Experimental results

| formula | electron mobility [cm²/(V s)], lab-measured |
|---|---|
| HgGa2Se4 (I-4, n-type, rough guide value, 298 K) | 400 |
| SnO2 (P42/mnm, 1e+17 carriers per cm³, rutile, n-type, approximate value, Hall, 298 K) | 200 |
| Si (Fd-3m, diamond, approximate) | 1400 |
| Cd3As2 (tetragonal, 300 K) | 15000 |
| ZnS (majority carrier, lightly doped, 300 K) | 120 |
| Ga0.8Al0.2As (film, MBE, Si-doped 1e18 cm-3, approximate value, Hall, 298 K) | 950 |
| Zn0.99Ga0.01O (film, 1 at.% Ga-doped ZnO target, degenerate n-type, Hall, 298 K) | 14.83 |
| Cd3As2 (amorphous, film, 1.1e+18 carriers per cm³, Hall, 300 K) | 95 |
| SiC (P63mc, film, 1e+16 carriers per cm³, 4H, n-type homoepitaxial layer, room-temperature carrier density, Hall, 77 K) | 11000 |
| Si (low doping, approximate) | 1500 |
| PbSe (halite, 298 K) | 1500 |
| Ga0.85Al0.15Sb (polycrystal, n-type, Te-doped, apparent mobility, Hall, 77 K) | 560 |
| ZnO (film, 3.4e+20 carriers per cm³, Al-doped, 0.5 wt% Al2O3, sputtered in 0.3% H2/Ar) | 36 |
| ZnO (film, 1e+18 carriers per cm³, undoped, on sapphire, high-temperature annealed, approximate) | 100 |
| InP (film, n-type, 1.7 um thick epilayer, Hall, 77 K) | 73000 |
| In0.507Ga0.493P (film, epitaxial on GaAs, slightly mismatched, Hall, 175 K) | 7900 |